Reported measurements

[measured] SiO2 (amorphous, silica glass, increases somewhat with strain, 293 K): Young's modulus = 73 GPa
[measured] BaAl2Si2O8 (celsian, flexure modulus, 811 K): Young's modulus = 102 GPa
[measured] Ti0.99C0.01 (1 at.% C added): Young's modulus = 118.66 GPa
[measured] Fe0.9934V0.0066 (minor C, Si, Mn, 0.27% Ni impurities, 298 K): Young's modulus = 216.73 GPa
[measured] Ti0.497Ni0.503 (martensite, shape-memory fiber): Young's modulus = 26.3 GPa
[measured] Si3N4 (ceramic, commercial sintered grade SN282, 298 K): Young's modulus = 304 GPa
[measured] TiN (Fm-3m, film, NaCl type, vacuum-arc coating, 1.5 kV pulsed bias, compressively stressed): Young's modulus = 375 GPa
[measured] AlN (whisker): Young's modulus = 335 GPa
[measured] (NH4)2SO4: Young's modulus = 23.4 GPa
[measured] Mo (cubic, 298 K): Young's modulus = 321.83 GPa
[measured] Be (P63/mmc, hcp): Young's modulus = 313 GPa
[measured] Ce: Young's modulus = 28.44 GPa
[measured] Ba8Al15Si31 (clathrate, sample A, 298 K): Young's modulus = 97.75 GPa
[measured] Al (bulk, 2000 um thick, nanoindentation, 298 K): Young's modulus = 73 GPa
[measured] Al2O3 (crystals grown from melt): Young's modulus = 460 GPa
[measured] SiC (F-43m, ceramic, β): Young's modulus = 400 GPa